formula	unit cell (measured)
Cs2PuCl6 (P-3m1, powder, K2GeF6 type)	a = 7.43 Å, c = 6.03 Å
SrCuYS3	a = 10.184 Å, b = 3.938 Å, c = 12.943 Å
Fe2O3 (powder, γ (cubic), oxidised from 95 nm magnetite)	a = 8.346 Å
Na1.38Mn(Fe(CN)6)0.91 (Fm-3m, cubic, contains 15 wt% water)	a = 10.53 Å
GaSb (293 K)	a = 6.12 Å
Hg0.8Ga1.6In1.2S5 (hexagonal)	a = 3.82 Å, c = 30.929 Å
NpH2.80 (cubic, 300 K)	a = 5.358 Å
Al4Si4O10(OH)8 (metahalloysite)	a = 5.15 Å, b = 8.9 Å, c = 7.57 Å
PbGa2S4 (orthorhombic)	c = 12.23 Å
CaSnO3 (GdFeO3-type perovskite, ambient conditions)	a = 5.514 Å, b = 5.663 Å, c = 7.882 Å
Y3Os4Ge13 (Pm-3n, Pr3Rh4Sn13 type)	a = 8.985 Å
RhSi (cubic)	a = 4.675 Å
FeYb2S4 (MnY2S4 type)	a = 12.38 Å, b = 12.49 Å, c = 3.7 Å
(NPF2)4 (monoclinic, high-temperature form)	a = 7.4 Å, b = 13.83 Å, c = 5.16 Å
LiAlSi2O6 (spodumene)	a = 9.463 Å, b = 8.392 Å, c = 5.218 Å
ZrI4 (γ, triclinic, I-centred cell)	a = 8.348 Å, b = 8.343 Å, c = 23.28 Å
Sb2S1.5Se1.5	a = 11.626 Å, b = 3.917 Å, c = 11.468 Å
As2O3 (claudetite)	a = 7.99 Å
BCl3 (P63)	a = 6.14 Å, c = 6.603 Å
Fe2.888GeTe2 (hexagonal, 298 K)	a = 4.008 Å, c = 16.331 Å
CrOCl (FeOCl type, 300 K)	a = 3.855 Å, b = 7.737 Å, c = 3.166 Å
OsAsSe (arsenopyrite type, 298 K)	a = 6.099 Å
UAs (face-centred cubic)	a = 5.779 Å
Nb2InC (MAX phase)	a = 3.17 Å